Values from experiment

Q: What formation enthalpy has been measured for NbC (298 K)?
A: -33.2 kcal/mol.

Q: What formation enthalpy has been measured for ICl?
A: -7.9 kcal/mol.

Q: What formation enthalpy has been measured for Al6Si2O13 (298 K)?
A: -1629.8 kcal/mol.

Q: What formation enthalpy has been measured for Hg(CNO)2 (fulminate)?
A: 64.5 kcal/mol.

Q: What formation enthalpy has been measured for Fe2Al4Si5O18 (ferrocordierite)?
A: -2019.7 kcal/mol.

Task: give the experimental result for DyCl3(H2O)6 (298 K).
Answer: formation enthalpy -686 kcal/mol

Q: What formation enthalpy has been measured for PdCl2 (298 K)?
A: -40.5 kcal/mol.

Task: give the experimental result for HgS (cinnabar, red form).
Answer: formation enthalpy -13.9 kcal/mol

Task: give the experimental result for MgI2 (298 K).
Answer: formation enthalpy -86.8 kcal/mol

Q: What formation enthalpy has been measured for Fe2P (298 K)?
A: -38.5 kcal/mol.

Task: give the experimental result for Fe2P (298 K).
Answer: formation enthalpy -38.3 kcal/mol

Q: What formation enthalpy has been measured for Sb2O4?
A: -209 kcal/mol.

Task: give the experimental result for Na3PO4.
Answer: formation enthalpy -452.4 kcal/mol

Task: give the experimental result for CaTiO3.
Answer: formation enthalpy -397.4 kcal/mol

Task: give the experimental result for ZrO(OH)2 (298 K).
Answer: formation enthalpy -337 kcal/mol

Task: give the experimental result for CaPb (298 K).
Answer: formation enthalpy -28.6 kcal/mol

Task: give the experimental result for As4S4 (realgar, 298 K).
Answer: formation enthalpy -33.533 kcal/mol

Task: give the experimental result for AgIO3 (298 K).
Answer: formation enthalpy -41.7 kcal/mol

Task: give the experimental result for ZnCl2.
Answer: formation enthalpy -97 kcal/mol

Task: give the experimental result for TaC0.982 (recalculated with newer Ta2O5 formation heat, 298 K).
Answer: formation enthalpy -33.4 kcal/mol

Task: give the experimental result for K2PdCl4.
Answer: formation enthalpy -259 kcal/mol

Q: What formation enthalpy has been measured for Pr2O3 (298 K)?
A: -444.5 kcal/mol.

Q: What formation enthalpy has been measured for Ca3(PO4)2 (α (high-temperature form), 298 K)?
A: -982.3 kcal/mol.

Task: give the experimental result for KHg3.
Answer: formation enthalpy -26 kcal/mol